Cu₂HgGeS₄ is a semiconductor with a band gap of 1.6 eV.

What is the band gap of Hg₂Na? It has none, as it is a metal.

Hg₂Cl₂ is characterized by a band gap of around 3.5 eV.

Another example is CsHgYSe₃, with a band gap of about 2.54 eV.